| composition | standard entropy [J/(mol K)], measured |
|---|---|
| Cr2Se3 (α, 298.15 K) | 187.7 |
| Se | 41.44 |
| ZrF4 (298 K) | 105 |
| ZrI4 (298 K) | 256.94 |
| PbBr2 (298 K) | 161 |
| Pr (hcp, 298 K) | 73.6 |
| CdBr2 (hexagonal, 298 K) | 138.8 |
| Ca3(PO4)2 (rhomb, 298 K) | 236 |
| MoS2 (P63/mmc, molybdenite, C7, 298.15 K) | 62.6 |
| Nb2O5 (α, 298 K) | 137.3 |
| Mg(OH)2 (brucite, 298 K) | 63.18 |
| I2 (298 K) | 116.81 |